Q: What reflectance has been measured for Pd (at 5240 nm)?
A: 90.4 %.

Q: What reflectance has been measured for Ca3Al2O6 (at 589 nm)?
A: 6.9 %.

Q: What reflectance has been measured for Rh (at 2500 nm, specular, Coblentz and Stair data)?
A: 91 %.

Q: What reflectance has been measured for Au (film, at 2000 nm)?
A: 98.9 %.